[experimental] LiAlSi2O6 (spodumene, 298 K): elastic constant C35 = -14.2 GPa
[experimental] SnF2 (monoclinic, Cartesian axes 1 along a, 2 along b, 293 K): elastic constant C35 = 6.55 GPa